Q: What density has been measured for K2Mg(SO4)2(H2O)6 (P21/c, picromerite, calculated from X-ray cell)?
A: 2.025 g/cm³.

Task: give the experimental result for Ag2Yb3 (P4/mbm, U3Si2 type, X-ray density).
Answer: density 8.56 g/cm³

Task: give the experimental result for ScRhSi2 (Pnma, ordered YZn3 type, from lattice constants).
Answer: density 5.62 g/cm³

Q: What density has been measured for Ho (hexagonal, 298 K)?
A: 8.78 g/cm³.